Experimental results

As measured, CdO (Fm-3m, B1, 298 K) is found to have a formation enthalpy of -256 kJ/mol.
AuCl (298.15 K) was studied experimentally, and its formation enthalpy equals -35.15 kJ/mol.
CsBr was studied experimentally, and its formation enthalpy equals -400 kJ/mol.
Na2Ti2O5 (298 K) was studied experimentally, and its formation enthalpy equals -2539.7 kJ/mol.
SrO2 (298 K) was studied experimentally, and its formation enthalpy equals -631.4 kJ/mol.
Tl2TiCl6 was studied experimentally, and its formation enthalpy equals -1330 kJ/mol.
CaSO4 (298 K) was studied experimentally, and its formation enthalpy equals -1418 kJ/mol.
UO2 (cubic, 298 K) was studied experimentally, and its formation enthalpy equals -1085 kJ/mol.
Ca3Al2(SiO4)0.41(OH)10.36 (hydrogarnet, 298 K) was studied experimentally, and its formation enthalpy equals -5699 kJ/mol.
CaCO3 (R-3c, calcite, 298 K) was studied experimentally, and its formation enthalpy equals -1186 kJ/mol.
As measured, CeO2 (cerianite, 298.15 K) is found to have a formation enthalpy of -1088.7 kJ/mol.
As measured, ZnS (298 K) is found to have a formation enthalpy of -203.48 kJ/mol.
GeTe (298 K) was studied experimentally, and its formation enthalpy equals -33.4 kJ/mol.
As measured, CrCl3(H2O)6 ([Cr(H2O)4Cl2]Cl·2H2O, 298 K) is found to have a formation enthalpy of -2430 kJ/mol.
Fe3Al2Si3O12 (almandine, 298.15 K) was studied experimentally, and its formation enthalpy equals -5265.5 kJ/mol.
As measured, SmS (cubic, 298 K) is found to have a formation enthalpy of -431 kJ/mol.
As measured, CrSi2 (298 K) is found to have a formation enthalpy of -80 kJ/mol.
As measured, Cs2CO3 (298 K) is found to have a formation enthalpy of -1139.7 kJ/mol.
As measured, Tl6SBr4 (298 K) is found to have a formation enthalpy of -791.3 kJ/mol.
Cu(NO3)2 (298 K) was studied experimentally, and its formation enthalpy equals -302.9 kJ/mol.
La2(SO4)3(H2O)9 (hexagonal) was studied experimentally, and its formation enthalpy equals -6655 kJ/mol.
Ca3Fe2Si3O12 (andradite, 298 K) was studied experimentally, and its formation enthalpy equals -5775 kJ/mol.
As measured, ThRh3 (cubic, 298 K) is found to have a formation enthalpy of -321.7 kJ/mol.
As measured, K2WO4 is found to have a formation enthalpy of -1510.3 kJ/mol.